- CaLaBa(Cu0.93Fe0.07)3O7 (P4/mmm, polycrystal, tetragonal, species B, Cu(2) quasi-octahedral plane site, aged 12 years, for Fe, 298 K): quadrupole splitting (experimental) 0.49 mm/s
- FeCrO3 (α (haematite), sextet, printed negative, for Fe, 300 K): quadrupole splitting (experimental) 0.23 mm/s
- Sc2Fe3Si5 (P4/mnc, 8h site, for Fe): quadrupole splitting (experimental) 0.37 mm/s
- LiFePO4 (Pnma, powder, olivine, Fe2+ doublet, 1 mol % In-doped, carbon-coated, for Fe, 298 K): quadrupole splitting (experimental) 2.97 mm/s
- Gd2FeNbO7 (powder, distorted pyrochlore, outer doublet, one of three Fe sites, for Fe, 298 K): quadrupole splitting (experimental) 2.3 mm/s
- AgInTe2 (for Te): quadrupole splitting (experimental) 3.3 mm/s
- CaLaBaCu2.91Fe0.09O7 (P4/mmm, doublet E, Fe clusters in Cu(1) sites, for Fe, 298 K): quadrupole splitting (experimental) 0.62 mm/s
- LaNi4Fe (P6/mmm, for Fe, 298 K): quadrupole splitting (experimental) 1.08 mm/s
- Zr11Fe89 (amorphous, average of distribution, meltspun, for Fe, 298 K): quadrupole splitting (experimental) 0.36 mm/s
- EuPd2Si2 (151Eu, for Eu, 292 K): quadrupole splitting (experimental) 1.23 mm/s
- Fe7Si8O22(OH)2 (grunerite, Fe2+ at M(1),M(2),M(3), for Fe, 77 K): quadrupole splitting (experimental) 3.1 mm/s
- SnWO4 (powder, α, for Sn, 298 K): quadrupole splitting (experimental) 1.18 mm/s
- ZnFe(CN)5NO (for Fe, 298 K): quadrupole splitting (experimental) 1.9 mm/s
- FeTe2 (Pnnm, marcasite, for Fe, 298 K): quadrupole splitting (experimental) 0.48 mm/s
- KAuBr4 (for Au, 4.2 K): quadrupole splitting (experimental) 1.13 mm/s
- FeSi2 (β, first of two inequivalent Fe sites, for Fe, 298 K): quadrupole splitting (experimental) 0.42 mm/s
- Fe5Ge3 (P63/mmc, β, B8_2, 2d site, paramagnetic state, for Fe, 520 K): quadrupole splitting (experimental) 0.37 mm/s
- YFe2 (amorphous, paramagnetic region, for Fe, 80 K): quadrupole splitting (experimental) 0.495 mm/s
- FeO (for Fe, 300 K): quadrupole splitting (experimental) 0.6 mm/s
- Gd5Ge2Si1.54Sn0.46 (Pnma, powder, orthorhombic Gd5Si4 type, 8(d) sites, 87% area; magnetic splitting not resolved, for Gd, 4.2 K): quadrupole splitting (experimental) 0.87 mm/s
- FeCl2(H2O)9 (powder, low temperature, crystallized from frozen solution, for Fe): quadrupole splitting (experimental) 3.73 mm/s
- CaLaBa(Cu0.97Fe0.03)3O7 (P4/mmm, polycrystal, tetragonal, species B', Cu(2) square pyramidal plane site, aged 12 years, for Fe, 298 K): quadrupole splitting (experimental) 0.48 mm/s
- CaTi0.98Fe0.02O2.99 (octahedral site, for Fe, 295 K): quadrupole splitting (experimental) 0.64 mm/s
- Fe3(PO4)2(H2O)8 (Fe site 1, for Fe, 295 K): quadrupole splitting (experimental) 2.5 mm/s